Measured properties

When ZnSe (F-43m, sphalerite, direct, 298 K) is measured, the band gap is 2.72 eV.
When Ga0.8In0.2As (film, direct, epitaxial single crystal on (100) GaAs, n = 1e17 to 1e18 cm-3, electroreflectance, 300 K) is measured, the band gap is 1.13 eV.